Measured properties

[measured] CrCd4(OH)11 (hexagonal): unit cell = a = 3.33 Å, c = 23.7 Å
[measured] NaCa2Fe5Si7AlO22(OH)2 (ferroedenite): unit cell = a = 9.999 Å, b = 18.217 Å, c = 5.314 Å
[measured] Pt2FeNi (ferronickelplatinum, tetragonal): unit cell = a = 3.871 Å, c = 3.635 Å
[measured] Ti0.75Nb0.25C: unit cell = a = 4.348 Å
[measured] MoN (hexagonal MoN(I)): unit cell = a = 5.72 Å, c = 5.6 Å
[measured] Se3S5 (gamma-sulfur type, monoclinic, mainly the 1,2,3-isomer): unit cell = a = 8.55 Å, b = 13.34 Å, c = 9.336 Å
[measured] KAl3Si3O10(OH)2 (muscovite): unit cell = a = 5.18 Å, b = 9.02 Å, c = 20.04 Å
[measured] Y0.88Th0.12B6 (cubic): unit cell = a = 4.101 Å
[measured] BaLaTh(VO4)3 (monazite type): unit cell = a = 7.07 Å, b = 7.323 Å, c = 6.81 Å
[measured] Tl2Ba2Ca3Cu4O12 (I4/mmm, Tl2234, nominal composition): unit cell = a = 3.852 Å, c = 42 Å
[measured] Ti1.083S2 (P-3m1, 1T): unit cell = a = 3.413 Å, c = 5.717 Å
[measured] LaAu0.6Ga3.4 (I4/mmm, Al4Ba type): unit cell = a = 4.396 Å, c = 10.568 Å
[measured] YSi1.66 (P6/mmm, AlB2 type): unit cell = a = 3.836 Å, c = 4.139 Å
[measured] (ZrO2)92(Y2O3)8 (Fm-3m, powder, cubic (c-ZrO2), as-grown, before annealing): unit cell = a = 5.139 Å
[measured] AlPO4 (berlinite (α-quartz type), 298 K): unit cell = a = 4.942 Å, c = 10.97 Å
[measured] EuB6 (Pm-3m, CaB6 type): unit cell = a = 4.184 Å
[measured] BiOF (tP6): unit cell = a = 3.75 Å
[measured] Rh2Si (C23): unit cell = a = 5.37 Å, b = 3.935 Å, c = 7.36 Å
[measured] BaBi0.3Pb0.7O3 (ceramic, perovskite, pseudo-monoclinic cell, pseudo-monoclinic perovskite subcell, a = c, 293 K): unit cell = a = 4.289 Å, b = 4.272 Å, c = 4.289 Å
[measured] Ce2Co7H6 (Ce2Ni7 type): unit cell = a = 4.949 Å, c = 29.69 Å
[measured] Ta2Se3 (Mo2S3 type): unit cell = a = 6.495 Å, b = 3.408 Å, c = 9.206 Å
[measured] K7Hg31 (Ba7Hg31 type, hexagonal): unit cell = a = 10.85 Å, c = 10.21 Å
[measured] V5Si3 (P63/mcm, hexagonal, stabilized by carbon, boron or nitrogen): unit cell = a = 7.121 Å, c = 4.832 Å
[measured] FeMn2O4 (I41/amd): unit cell = c = 8.799 Å
[measured] PbTb3C (Pm-3m, cubic antiperovskite): unit cell = a = 4.902 Å
[measured] Cu0.903Zn0.097 (polycrystal, after ECAP and 95% flat rolling, severely deformed): unit cell = a = 3.639 Å
[measured] Fe3C (cementite, orthorhombic): unit cell = a = 4.526 Å, b = 5.087 Å, c = 6.744 Å
[measured] YLaS3 (CeTmS3 type, monoclinic, angle is gamma): unit cell = a = 11.09 Å, b = 21.36 Å, c = 3.98 Å
[measured] CuPbAsS3 (seligmannite): unit cell = a = 8.076 Å
[measured] GeS2 (β (low-temperature form)): unit cell = a = 6.875 Å, b = 22.55 Å, c = 6.809 Å
[measured] Cu2CdSiTe4 (tetragonal): unit cell = c = 11.771 Å
[measured] Nb3Ir (Pm-3n, A15): unit cell = a = 5.133 Å